Laboratory data

Tb2(SO4)3(H2O)8 (from room-temperature susceptibility, Curie law without Weiss constant, for Tb, 298 K) by measurement -> effective paramagnetic moment 9.4 μB
MgGa1.25Mn0.75O4 (for Mn) by measurement -> effective paramagnetic moment 4.21 μB
LiFePO4 (powder, olivine, carbon-free sample, about 0.3% Li vacancies, raised by magnetic polarons, for Fe) by measurement -> effective paramagnetic moment 5.3 μB
Co0.2Mg0.8Al2O4 (Fd-3m, spinel, quenched from 1100 C, for Co) by measurement -> effective paramagnetic moment 4.28 μB